For lead dibromide, the forbidden gap is 4.23 eV.

AuPb₂ has no forbidden gap: it is a metal.

Pb₃Y is a metal, with no forbidden gap.

PbSb₂S₄ has a forbidden gap of approximately 1.13 eV.